PuPt₃ is a metallic conductor, and has no bandgap. The bandgap of Nb₂Pt is 0 eV, as it is metallic.